Ni | lab-measured | spin-wave stiffness 555 meV Å²
(Fe0.50Ni0.50)75P16B6Al3 (amorphous) | lab-measured | spin-wave stiffness 91 meV Å²